Experimental results

In the laboratory, B4ErIr4 (P42/nmc, tP18 (B4CeCo4 type)) shows a superconducting temperature of 2.1 K.
In the laboratory, Nd1.85Ce0.15CuO4 (polycrystal, annealed 42 h in N2, onset of resistivity drop) shows a superconducting temperature of 20 K.